Experimental results

As measured, Mg0.9957Gd0.0043 (approximate value) is found to have a Néel temperature of 4 K.
GdPd2Si2 was studied experimentally, and its Néel temperature equals 19 K.